Reported measurements

composition	density (experimental) [g/cm³]
Li9Al3(P2O7)3(PO4)2 (trigonal, calculated from X-ray cell)	2.666